Reported measurements

Experiment gives Nd2Fe17N2.4 (18h site, for Fe, 295 K) an ordered moment of 1.5 μB.
Experiments find that Ni3Mn (powder, ordered, W = 0.905, for Mn) has an ordered moment of 3.2 μB.
Experiments find that HoAl (orthorhombic, for Ho) has an ordered moment of 8.8 μB.
Experiments find that Co2SiO4 (Pnma, Co2 (4c) site, for Co, 2.5 K) has an ordered moment of 3.4 μB.
Experiment gives UC0.05N0.95 (Fm-3m, NaCl type, for U) an ordered moment of 0.65 μB.
Experiment gives LiZn0.5Mn1.5O4 (powder, spinel, for Mn, 1.5 K) an ordered moment of 2 μB.
Experiments find that HoCo12B6 (for Ho, 78 K) has an ordered moment of 2.3 μB.
Experiment gives Fe0.9Ni0.1 (polycrystal, disordered, for Ni, 298 K) an ordered moment of 0.94 μB.
Experiment gives Sr2IrO4 (I41/a, canted in basal plane, for Ir) an ordered moment of 0.21 μB.
Experiment gives CeRu2Ge2 (for Ce) an ordered moment of 2 μB.
Experiments find that Fe3Al (ordered, Fe_I site (only Fe near neighbours), some atomic disorder likely, for Fe) has an ordered moment of 2.1 μB.
Experiment gives YbBa2Cu3O7 (saturation moment, for Yb, along b) an ordered moment of 1.4 μB.
Experiments find that Co2SiO4 (Pnma, olivine, Co1 site (0,0,0), total moment, for Co, 2.5 K) has an ordered moment of 3.9 μB.
Experiment gives DyAlGa (P6/mmm, AlB2 type, for Dy) an ordered moment of 6.8 μB.
Experiments find that CrAs (helimagnetic, ambient pressure, for Cr) has an ordered moment of 1.7 μB.
Experiments find that MnNi (ordered f.c. tetragonal, c/a < 1, for Mn) has an ordered moment of 4 μB.
Experiment gives CeAl2Ga2 (for Ce, along c) an ordered moment of 1.2 μB.
Experiment gives Er2Fe14BH2.58 (P42/mnm, 16k1 site, for Fe, 25 K) an ordered moment of 2.8 μB.
Experiment gives Cu2MnAl (Heusler, for Mn) an ordered moment of 4 μB.
Experiment gives U3Sb4 (I-43d, Th3P4 type, U1-4 sites, net moment along [001], for U) an ordered moment of 1.7 μB.
Experiments find that LaTiO3 (Pnma, orthorhombic distorted perovskite, for Ti) has an ordered moment of 0.45 μB.
Experiment gives Fe0.47Rh0.53 (Pm-3m, CsCl (B2), ferromagnetic state just above the antiferromagnetic-ferromagnetic transition, for Fe) an ordered moment of 3 μB.
Experiment gives Fe3Se4 (C2/m, powder, monoclinic, pseudo NiAs type, Fe(2) site, 4(i), for Fe, 4.2 K) an ordered moment of 2.3 μB.
Experiments find that Ca0.85Sr0.15CuO2 (powder, tetragonal, for Cu, in the basal plane, 10 K) has an ordered moment of 0.51 μB.
Experiments find that La2CuO4 (for Cu) has an ordered moment of 0.6 μB.
Experiment gives Fe0.5Pd0.5 (disordered fcc, approximate, for Fe) an ordered moment of 3 μB.
Experiments find that UP0.63Se0.37 (for U, 4.2 K) has an ordered moment of 1.4 μB.
Experiment gives HoRhSi (Pnma, TiNiSi type, for Ho) an ordered moment of 9.1 μB.
Experiment gives NiO (for Ni) an ordered moment of 1.8 μB.
Experiments find that UPd2Al3 (hexagonal, saturation ordered moment, for U) has an ordered moment of 0.85 μB.
Experiments find that Nd2Co7B3 (P6/mmm, 2c site, for Co, 2 K) has an ordered moment of 1.5 μB.
Experiments find that Fe2.5Cr0.5Al0.5Si0.5 (Fm-3m, powder, DO3, Fe on (A,C) sites, nominal composition, for Fe, 10 K) has an ordered moment of 1.3 μB.